formula & method & piezoelectric coefficient e25 [C/m²] \\
\hline
SiO2 (quartz, rotated AT-cut plate axes, not standard crystal axes) & experiment & 0.10718 \\